Measurements on CoFe0.4Ga1.6O4 (spinel) yield a Curie temperature of 226 K.

Measurements on Mn0.5Cr0.5O2 (tetragonal) yield a Curie temperature of 390 K.

Measurements on ZrZn2 (polycrystal, approximate, annealed sputtered samples, ZrZn3 second phase often present) yield a Curie temperature of 25 K.

By experiment, one obtains for DyNi4B a Curie temperature of 13 K.

Measurements on Ba0.3La0.7CoO3 yield a Curie temperature of 203 K.

Measurements on Dy0.48Er0.32Gd0.2Co2 (Fd-3m, C15, upper of two magnetic transitions) yield a Curie temperature of 179 K.

Measurements on Fe (monolayer, one monolayer on Au(001)) yield a Curie temperature of 315 K.

By experiment, one obtains for Tl2Mn2O7 (Fd-3m, pyrochlore, approximate value) a Curie temperature of 120 K.

Measurements on Eu0.8Nd0.2O0.8N0.2 (Fm-3m, NaCl type) yield a Curie temperature of 88 K.

Measurements on NiFe2O4 (Fd-3m, ceramic, spinel, slowly cooled (annealed)) yield a Curie temperature of 848 K.

Measurements on CeS1.393 (I-43d, Th3P4 type) yield a Curie temperature of 6.6 K.

Measurements on Rh2FeGe yield a Curie temperature of 490 K.

By experiment, one obtains for CrO2 a Curie temperature of 405 K.

Measurements on LaFe11.5Si1.5 yield a Curie temperature of 195 K.

By experiment, one obtains for SrFe12O19 (hexagonal) a Curie temperature of 733 K.

By experiment, one obtains for URhAl a Curie temperature of 27 K.